Values from experiment

RbCl (from fit of sigma, not sigma T, 823 to 990 K) by measurement -> activation energy of ionic conduction 2.12 eV
(Na2O)1.25(Al2O3)11 (beta alumina, excess soda compensated by interstitials, from log(sigma T) vs 1/T, for Na) by measurement -> activation energy of ionic conduction 0.16 eV
Ag2S (for Ag, 473 K) by measurement -> activation energy of ionic conduction 0.1 eV
SiO2 (amorphous, film, from ion drift mobility, dry O2 and O2 + 10% HCl oxides on Si, for Na, 313 to 473 K) by measurement -> activation energy of ionic conduction 0.66 eV
NaCl (Fm-3m, NaCl structure, from conductivity times T, 793 to 993 K) by measurement -> activation energy of ionic conduction 1.89 eV
Al2O3 (α, extrinsic) by measurement -> activation energy of ionic conduction 2.47 eV
LiCl (extrinsic, low-temperature region, for Li) by measurement -> activation energy of ionic conduction 0.58 eV
Ce0.8Sm0.14Sr0.06O1.87 (ceramic, total conductivity in air, oxygen content nominal, for O, 623 to 873 K) by measurement -> activation energy of ionic conduction 0.84 eV